[lab-measured] (Al2O3)1.74(GeO2) (ceramic, germanium mullite, 300 to 1073 K): linear thermal expansion coefficient = 4.7 10⁻⁶/K